Reported measurements

When Ta (mean of several measurements) is measured, the work function is 4.12 eV.